formula & method & linear thermal expansion coefficient [10⁻⁶/K] \\
\hline
SiC (ceramic, sintered, density 2.98 g/cm3, 1273 K) & experiment & 4.2 \\